For LaRhSi, the band gap is zero.

What is the band gap of PdSi? It has none, as it is a metal.

ReSi2 is known to have a band gap of around 0.13 eV.

Another example is LiGaSiS4, with a band gap of about 4.11 eV.